- MoO3 (powder, 1s, Au 4f7/2 at 84.0 eV, for O, 77 K): core-level binding energy (experimental) 529.9 eV
- NaClO2 (2p, for Cl): core-level binding energy (experimental) 203.1 eV
- MoO3 (1s, for O): core-level binding energy (experimental) 530.6 eV
- TiO2 (O 1s, referenced to adventitious C 1s at 284.6 eV, for O): core-level binding energy (experimental) 529.7 eV